compound & method & formation enthalpy [kJ/mol] \\
\hline
K2CO3 (298 K) & experiment & -1150 \\
Al2Si2O5(OH)4 (kaolinite, 298 K) & experiment & -4133 \\
BeSO4(H2O)4 (298 K) & experiment & -2412 \\
LiNO3(H2O)3 (298 K) & experiment & -1375 \\
Sm2O3 (B-type monoclinic) & experiment & -1815.4 \\
PtBr4 (orthorhombic) & experiment & -159 \\
Ca2SiO4 (larnite, 298 K) & experiment & -2319.6 \\
V2O5 (orthorhombic, 298 K) & experiment & -1551 \\
TiS2 (298 K) & experiment & -407.1 \\
KBr (cubic, 298 K) & experiment & -393.6 \\
Sb4O6 (298 K) & experiment & -1490 \\
TaB2 & experiment & -197 \\